Values from experiment

Experiments find that Ca3Be2(OH)2Si3O10 (aminoffite, 298 K) has a density of 2.9 g/cm³. Experiments find that Mg3.5Al9Si1.5O20 (P21/c, sapphirine) has a density of 3.5 g/cm³. Experiments find that PbBi2S4 (galenobismutite) has a density of 7 g/cm³. Experiments find that Cu7.07Ni4Sn12S32 (cubic, calculated from X-ray cell) has a density of 4.8 g/cm³. Experiments find that BaSnS2 (orthorhombic, calculated from X-ray cell) has a density of 4.6 g/cm³. Experiments find that Cu2Sn4S9 (cubic) has a density of 5 g/cm³. Experiments find that GeNb4S8 (6H-NbS2 sublattice, hexagonal, calculated from lattice parameters) has a density of 4.9 g/cm³. Experiment gives GeS (orthorhombic) a density of 4.2 g/cm³. Experiments find that Al2SiO5 (P-1, kyanite) has a density of 3.6 g/cm³. Experiments find that Ca11InSb9 (orthorhombic, X-ray density) has a density of 4.4 g/cm³. Experiments find that NaCl (solid at melting point, 1073 K) has a density of 2 g/cm³. Experiments find that As (printed as specific gravity) has a density of 5.8 g/cm³. Experiments find that CeNi5 (P6/mmm, CaCu5 type, X-ray density from lattice constants) has a density of 8.8 g/cm³. Experiments find that MnSO4 (Cmcm, α, X-ray density) has a density of 3.5 g/cm³. Experiments find that Sn (printed as specific gravity) has a density of 7.3 g/cm³. Experiments find that Pd5B2 has a density of 11 g/cm³.